Reported measurements

## Cu (Fm-3m, fcc, adiabatic, 298 K)
Measured results
elastic constant C11: 166.1 GPa

## Be (hexagonal)
Measured results
elastic constant C11: 298.2 GPa

## KCl (adiabatic, 300 K)
Measured results
elastic constant C11: 40.3 GPa

## GaP (cubic, 300 K)
Measured results
elastic constant C11: 141.2 GPa

## TiO2
Measured results
elastic constant C11: 270 GPa

## SiO2 (amorphous, vitreous silica, Dynasil 1000 vitreous silica)
Measured results
elastic constant C11: 77.5 GPa

## KCl (Fm-3m, NaCl type)
Measured results
elastic constant C11: 40 GPa

## Ti (P63/mmc, hcp, 73 K)
Measured results
elastic constant C11: 174.9 GPa

## W (Im-3m, bcc)
Measured results
elastic constant C11: 522 GPa

## CeO2 (Fm-3m, fluorite, 298 K)
Measured results
elastic constant C11: 403 GPa

## Si3N4 (P63/m, β, pressureless sintered polycrystal, single-crystal constants derived from X-ray elastic constants via Kröner model)
Measured results
elastic constant C11: 410 GPa

## CuCl (F-43m, sphalerite, 300 K)
Measured results
elastic constant C11: 47 GPa

## Ta (Im-3m, bcc, adiabatic, 300 K)
Measured results
elastic constant C11: 267 GPa

## CaMoO4 (tetragonal, 293 K)
Measured results
elastic constant C11: 144 GPa

## Ce (γ)
Measured results
elastic constant C11: 26 GPa

## TiC (Fm-3m, NaCl structure)
Measured results
elastic constant C11: 514.5 GPa